Laboratory data

## TiN (fcc)
Measured results
unit cell: a = 4.24 Å

## Ni2GaAs (hexagonal)
Measured results
unit cell: c = 4.807 Å